Values from experiment

According to lab measurements, Na3CsP4O12(H2O)4 (orthorhombic) has a unit cell of a = 14.5 Å, b = 7.8 Å, c = 7.01 Å.
In the laboratory, BaSO4 (orthorhombic) shows a unit cell of a = 8.87 Å, b = 5.45 Å, c = 7.15 Å.
According to lab measurements, VTe (P63/mmc, NiAs type) has a unit cell of a = 3.94 Å, c = 6.13 Å.
In the laboratory, VBr3 (R-3) shows a unit cell of a = 6.4 Å, c = 18.53 Å.
According to lab measurements, Pb (Fm-3m, fcc, 293 K) has a unit cell of a = 4.94 Å.
In the laboratory, Li3PO4 (olivine type) shows a unit cell of c = 6.07 Å.
According to lab measurements, LiNH4PO3F has a unit cell of a = 5.46 Å, b = 5.05 Å, c = 14.36 Å.
According to lab measurements, ReAl6 (MnAl6 type) has a unit cell of a = 6.61 Å, b = 7.61 Å, c = 9.02 Å.
In the laboratory, Sm (R-3m, hexagonal axes) shows a unit cell of a = 3.63 Å, c = 26.2 Å.
According to lab measurements, PbCu3(VO4)2Cl2 (leningradite) has a unit cell of a = 8.99 Å, b = 11.08 Å, c = 9.36 Å.
According to lab measurements, ErIrSn (P-62m, Fe2P type) has a unit cell of a = 7.45 Å, c = 3.82 Å.
In the laboratory, UO2F (powder, monoclinic subcell, true c is 8 times) shows a unit cell of c = 4.01 Å.
According to lab measurements, Gd3Fe28.246Mo0.754 (Nd3(Fe,Ti)29 type) has a unit cell of a = 10.59 Å, b = 8.53 Å, c = 9.69 Å.
In the laboratory, NaCaB5O8(OH)2(H2O)3 (tuzlaite) shows a unit cell of a = 6.51 Å, b = 13.28 Å, c = 11.46 Å.
According to lab measurements, TaS2 (P-3m1, 1T) has a unit cell of a = 3.37 Å.
According to lab measurements, Fe5Sb4O12S (P42/mbc, apuanite, natural mineral with minor Zn and As) has a unit cell of a = 8.37 Å, c = 17.97 Å.